Measured properties

- Mg (in the basal plane, 700 K): resistivity (experimental) 11.4 μΩ cm
- Gd26.6Fe73.3 (amorphous, film, 4.2 K): resistivity (experimental) 211 μΩ cm
- Ti (conductivity, phonon-limited (ideal) part, 300 K): resistivity (experimental) 43.5 μΩ cm
- Pd (293 K): resistivity (experimental) 10.7 μΩ cm
- Al65Cu20Ru15 (icosahedral quasicrystal, 300 K): resistivity (experimental) 10030 μΩ cm
- Ni0.86Fe0.14 (demagnetized state, 298 K): resistivity (experimental) 15 μΩ cm
- ZrN (ceramic): resistivity (experimental) 20 μΩ cm
- Sc (298 K): resistivity (experimental) 52 μΩ cm
- Cu0.4178Pd0.5822 (293 K): resistivity (experimental) 46.66 μΩ cm
- MoSi2 (film, tetragonal, co-sputtered, annealed 900 C, 200 nm thick, stacking faults 5e5 per cm, 298 K): resistivity (experimental) 57 μΩ cm
- Fe (99.9% pure, approximate value, 293 K): resistivity (experimental) 10 μΩ cm
- Sn (Fd-3m, grey tin (α), electrical conductivity of thin filaments, intrinsic conduction range, 273 K): resistivity (experimental) 444 μΩ cm
- C (polycrystal, graphite, coarsely crystalline filaments, 293 K): resistivity (experimental) 50 μΩ cm
- Bi (bulk metal, 273 K): resistivity (experimental) 100 μΩ cm
- Tl (hexagonal, in the basal plane, 298 K): resistivity (experimental) 13.8 μΩ cm
- Pt0.9493Ir0.0507: resistivity (experimental) 19 μΩ cm
- Cu0.009Ni0.991 (1 wt% Cu, 100 K): resistivity (experimental) 1.81 μΩ cm
- Ni (ideal resistivity, 150 K): resistivity (experimental) 2.25 μΩ cm
- Ni (electrodeposit, 293 K): resistivity (experimental) 7.8 μΩ cm
- Cu (348 K): resistivity (experimental) 2.14 μΩ cm
- MoB (β, 298 K): resistivity (experimental) 25 μΩ cm
- Pu (Im-3m, polycrystal, ε, less pure samples, low-temperature end of phase range): resistivity (experimental) 123 μΩ cm
- TiC (298 K): resistivity (experimental) 68 μΩ cm
- Hg (solid, 173 K): resistivity (experimental) 15.42 μΩ cm